When NaAlSi3O8 (albite (low)) is measured, the unit cell is a = 8.14 Å, b = 12.79 Å, c = 7.16 Å.